Laboratory data

When Ni (Fm-3m, fcc) is measured, the vacancy formation energy is 1.63 eV.

Researchers measured Ag0.563Zn0.437 (ξ, effective formation enthalpy, trapping model) and found that its vacancy formation energy is 0.55 eV.

When Mg (hexagonal, for Mg) is measured, the vacancy formation energy is 0.81 eV.

When Ni (monovacancy, trapping model analysis) is measured, the vacancy formation energy is 1.72 eV.

When Cu (1023 to 1323 K) is measured, the vacancy formation energy is 1.27 eV.

Researchers measured Kr (solid, for Kr) and found that its vacancy formation energy is 0.08 eV.

Researchers measured Ag (fcc) and found that its vacancy formation energy is 1.13 eV.

Researchers measured Pt (fcc, monovacancy, from analysis of self-diffusion data) and found that its vacancy formation energy is 1.49 eV.

When Cu (fcc) is measured, the vacancy formation energy is 1.27 eV.

When W (for W) is measured, the vacancy formation energy is 3.6 eV.

When Cr (Im-3m, bcc) is measured, the vacancy formation energy is 2 eV.

Researchers measured Fe (Fm-3m, γ (fcc)) and found that its vacancy formation energy is 1.7 eV.

When Ti66.4Al33.6 (P63/mmc, DO19, effective formation enthalpy) is measured, the vacancy formation energy is 1.55 eV.

Researchers measured Ag (monovacancy enthalpy, suggested value) and found that its vacancy formation energy is 0.99 eV.

When Ni (fcc) is measured, the vacancy formation energy is 1.78 eV.

When Pt (bulk vacancy, from islands on (111) surface) is measured, the vacancy formation energy is 1.54 eV.

When In (monovacancy, trapping model analysis) is measured, the vacancy formation energy is 0.59 eV.

When Fe (Im-3m, bcc) is measured, the vacancy formation energy is 1.79 eV.

When Al (fcc, monovacancy) is measured, the vacancy formation energy is 0.66 eV.

When Cu (formation enthalpy, from trapping model Arrhenius plot, for Cu) is measured, the vacancy formation energy is 1.29 eV.

When Al (monovacancy, trapping model analysis) is measured, the vacancy formation energy is 0.66 eV.

Researchers measured Ta (uncertainty 0.4, possibly spread of several experiments) and found that its vacancy formation energy is 2.9 eV.

When La0.5Sr0.5Co0.5Fe0.25Mn0.25O3 (perovskite, apparent enthalpy from Arrhenius plot of equilibrium vacancy concentration in air, for O) is measured, the vacancy formation energy is 0.44 eV.

When In (monovacancy, for In) is measured, the vacancy formation energy is 0.55 eV.

Researchers measured Au (Fm-3m, fcc) and found that its vacancy formation energy is 0.89 eV.

Researchers measured CrMnFeCoNi (fcc, mean over sites, from Arrhenius plot of positron trapping rate) and found that its vacancy formation energy is 1.72 eV.

Researchers measured Cu0.7Zn0.3 (α, single vacancies, from short-range-order kinetics) and found that its vacancy formation energy is 1.03 eV.

Researchers measured Ti3Al (P63/mmc, α2 (D0_19), for Ti) and found that its vacancy formation energy is 1.55 eV.

When Au (polycrystal) is measured, the vacancy formation energy is 1.02 eV.

Researchers measured PbTe (Pb vacancy, for Pb) and found that its vacancy formation energy is 0.3 eV.

When Ag (near melting point, for Ag) is measured, the vacancy formation energy is 1.09 eV.

When Kr (solid, for Kr) is measured, the vacancy formation energy is 0.0771 eV.